Experimental results

Q: What Young's modulus has been measured for Si (along [110])?
A: 177 GPa.

Task: give the experimental result for Ni (soft (annealed) state).
Answer: Young's modulus 200 GPa

Task: give the experimental result for Nb0.55Rh0.45 (amorphous, arc-furnace quenched).
Answer: Young's modulus 226 GPa

Q: What Young's modulus has been measured for Al (473 K)?
A: 64 GPa.